Laboratory data

compound	unit cell (measured)
Fe2SiO4 (fayalite)	a = 6.09 Å, b = 10.48 Å, c = 4.822 Å
Au0.525Cd0.475 (orthorhombic B19 (AuCd type), metastable martensite, about 47.5 at.% Cd)	a = 3.154 Å, b = 4.764 Å, c = 4.864 Å